Na₂In₂GeSe₆ is characterized by a band gap of 2.47 eV. The accepted value for the band gap of NaIn₅S₈ is around 2.4 eV. Na₃Cu₄S₄ is metallic, so its band gap is 0 eV. For Na0.5Bi2.5Nb2O9, the band gap is 3.46 eV.